NH4H2PO4 (at 750 nm, in the basal plane) was studied experimentally, and its refractive index equals 1.5187. AgI (at 1318 nm, β, along c, 298 K) was studied experimentally, and its refractive index equals 2.115. Gd2(MoO4)3 (at 457.9 nm, middle principal value) was studied experimentally, and its refractive index equals 1.8762. Rb2Mn(SO4)2(H2O)6 (at 589 nm, least principal value) was studied experimentally, and its refractive index equals 1.4764. Na3AsO4(H2O)12 (at 589 nm, along c, 298 K) was studied experimentally, and its refractive index equals 1.466. Lu2SiO5 (scintillator) was studied experimentally, and its refractive index equals 1.82. CaCO3 (at 589 nm, aragonite, pure aragonite, middle principal value) was studied experimentally, and its refractive index equals 1.68. As measured, LiNbO3 (at 1064.2 nm, 5 mol% MgO-doped, Li/Nb = 0.97, along c) is found to have a refractive index of 2.1463. NiSO4(H2O)7 (at 589 nm, morenosite, least principal value) was studied experimentally, and its refractive index equals 1.467. Pb3CuCl2O2(OH)2 (P21/m, at 589 nm, chloroxiphite, least principal value) was studied experimentally, and its refractive index equals 2.16. Sr0.75Ba0.25Nb2O6 (at 633 nm, tetragonal (4mm), along c) was studied experimentally, and its refractive index equals 2.299. As measured, MgF2 (film, optical coating material) is found to have a refractive index of 1.38. Mg7(PO4)2(OH)8 (P21/c, at 589 nm, raadeite, greatest principal value) was studied experimentally, and its refractive index equals 1.6088. LiKSO4 (at 486.1 nm, hexagonal, along c) was studied experimentally, and its refractive index equals 1.4759. Nd2O3 was studied experimentally, and its refractive index equals 2.1. Mg(UO2)2(PO4)2(H2O)8 (at 589 nm, middle principal value) was studied experimentally, and its refractive index equals 1.574.